Values from experiment

## Nd2Si2O7 (P212121, orthorhombic, P212121, average over 8-coordinate Nd site, for Nd-O)
Experimental results
bond length: 2.53 Å

## Cs2CuCl4 (Pnma, longer of two Cu-Cl distances, for Cu-Cl)
Experimental results
bond length: 2.25 Å

## CrBr2 (C2/m, four short in-plane bonds, for Cr-Br)
Experimental results
bond length: 2.54 Å

## Nb3Cl8 (P-3m1, hexagonal, for Nb-Nb)
Experimental results
bond length: 2.81 Å

## LiBO2 (high-pressure, mean over BO4 tetrahedra, for B-O)
Experimental results
bond length: 1.47 Å

## ZnO (P63mc, wurtzite, three shorter bonds, for Zn-O)
Experimental results
bond length: 1.973 Å

## Pr2O3 (La2O3 type, mean M-O distance, seven-coordinate metal, for Pr-O)
Experimental results
bond length: 2.523 Å

## Be2SiO4 (R-3, phenacite, mean of M1 tetrahedron, for Be-O)
Experimental results
bond length: 1.645 Å

## NiSSb (P213, ullmannite, for Ni-S)
Experimental results
bond length: 2.35 Å

## Pt(NH3)4PtCl4 (Pt-Pt spacing along the stacking chain, for Pt-Pt)
Experimental results
bond length: 3.25 Å

## DySe (Fm-3m, NaCl type (B1), for Dy-Se)
Experimental results
bond length: 2.85 Å

## MgSO4(H2O)7 (mean of six in MeO6 octahedron, for Mg-O)
Experimental results
bond length: 2.072 Å

## La2O2SO4 (I222, powder, orthorhombic, for S-O)
Experimental results
bond length: 1.42 Å

## NaMnHP2O7 (shortest metal-oxygen distance, for Mn-O)
Experimental results
bond length: 2 Å

## Bi (R-3m, A7, intra-layer, for Bi-Bi)
Experimental results
bond length: 3.071 Å

## Ag8Al6Si6O24Br2 (sodalite, for Ag-O)
Experimental results
bond length: 2.444 Å